Reported measurements

- Cs2KCoF6 (Fm-3m, K2NaAlF6 type, for Co): effective paramagnetic moment (measured) 5.4 μB
- GdRu2Ge2 (for Gd): effective paramagnetic moment (measured) 8.2 μB
- USb2 (P4/nmm, Cu2Sb type, for U): effective paramagnetic moment (measured) 3 μB
- Sm2S3 (γ, for Sm, 298 K): effective paramagnetic moment (measured) 1.6 μB
- Gd2O3 (body-centred cubic, for Gd): effective paramagnetic moment (measured) 7.9 μB
- VOSO4(H2O)5 (for V): effective paramagnetic moment (measured) 1.7 μB
- Gd2(SO4)3(H2O)8 (for Gd): effective paramagnetic moment (measured) 8.1 μB
- K2RhF6 (for Rh): effective paramagnetic moment (measured) 1.7 μB
- Pr0.5Dy0.5Ni2B2C (average per rare-earth atom): effective paramagnetic moment (measured) 7.7 μB
- PrFe2Ge2 (for Pr): effective paramagnetic moment (measured) 3.5 μB
- CsCrCl3(H2O)2 (for Cr, 90 K): effective paramagnetic moment (measured) 4.2 μB
- Er (polycrystal, for Er): effective paramagnetic moment (measured) 9.9 μB
- K2FeO4 (corrected for considerable ferromagnetic impurity, for Fe): effective paramagnetic moment (measured) 3.1 μB
- CuCl2 (for Cu): effective paramagnetic moment (measured) 2 μB
- GdInCu4 (for Gd): effective paramagnetic moment (measured) 8.2 μB
- CrOCl (approximate, Curie-Weiss region, for Cr): effective paramagnetic moment (measured) 3.9 μB
- Ho2(SO4)3 (for Ho): effective paramagnetic moment (measured) 10 μB
- EuCu2 (orthorhombic, for Eu): effective paramagnetic moment (measured) 7.4 μB
- Pr2O2Bi (I4/mmm, ThCr2Si2 type, for Pr): effective paramagnetic moment (measured) 3.7 μB
- MnCl2 (R-3m, trigonal, for Mn): effective paramagnetic moment (measured) 5.7 μB
- CeAu2In (Fm-3m, L2_1 (Heusler), for Ce): effective paramagnetic moment (measured) 2.6 μB
- CoAl0.4Rh1.6O4 (spinel, for Co): effective paramagnetic moment (measured) 4.5 μB
- DyCo2Si2 (I4/mmm, for Dy): effective paramagnetic moment (measured) 10 μB
- UAu2Si2 (I4/mmm, ThCr2Si2 type, for U): effective paramagnetic moment (measured) 3.1 μB
- NdRh4B4 (CeCo4B4 type, for Nd): effective paramagnetic moment (measured) 3.6 μB
- HoAl2 (Fd-3m, C15, for Ho): effective paramagnetic moment (measured) 11 μB
- TmAl3 (for Tm): effective paramagnetic moment (measured) 7.9 μB
- Tb0.4Y0.6Ni2B2C (for Tb, in the basal plane): effective paramagnetic moment (measured) 10 μB
- CsNiBr3 (P63/mmc, for Ni, 293 K): effective paramagnetic moment (measured) 2.9 μB
- KCoF3 (reported with Weiss constant of 125 K, for Co): effective paramagnetic moment (measured) 5 μB
- Y2Ni15 (for Ni): effective paramagnetic moment (measured) 1.4 μB
- K2FeF5 (for Fe): effective paramagnetic moment (measured) 5.9 μB